Values from experiment

[experimental] ZnTe: bulk plasmon energy = 16 eV